formula, source, unit cell
Sm2TiO5, measured, "a = 10.59 Å, b = 3.792 Å, c = 11.35 Å"
"Rb2LiGaF6 (R-3m, 12L elpasolite, Cs2NaCrF6 type)", measured, "a = 5.86 Å, c = 28.59 Å"
"Cs2(AuI2)(AuCl4) (I4/mmm, powder, tetragonal distorted perovskite)", measured, "a = 7.548 Å, c = 10.974 Å"
K2MnF5(H2O) (298 K), measured, "a = 6.04 Å, b = 8.2 Å, c = 5.94 Å"
"MnFe4 (P63/mmc, A3, not an equilibrium phase)", measured, "a = 2.53 Å, c = 4.08 Å"
"KMg3AlSi3O10(OH)2 (phlogopite, 1M mica, monoclinic)", measured, "a = 5.326 Å, b = 9.21 Å, c = 10.311 Å"
"NbMn2 (P63/mmc, C14)", measured, "a = 4.88 Å, c = 7.98 Å"
Te (hexagonal A8), measured, "a = 4.457 Å, c = 5.926 Å"
Zn (hexagonal), measured, "a = 2.664 Å, c = 4.946 Å"
YBa2Cu3O7 (nominal O7), measured, c = 11.657 Å
"La4Ti3O12 (R-3, 12R)", measured, "a = 5.551 Å, c = 26.178 Å"
CuHo3SiS7 (hexagonal), measured, c = 5.642 Å
VO2 (M3), measured, "a = 4.5 Å, b = 2.89 Å, c = 4.61 Å"
"CuInTe2 (I-42d, powder, chalcopyrite)", measured, c = 12.34 Å
"CuFe5O8 (Fd-3m, spinel)", measured, a = 8.39 Å
"LaPO4 (monazite type, P21/n)", measured, "a = 6.83 Å, b = 7.05 Å, c = 6.48 Å"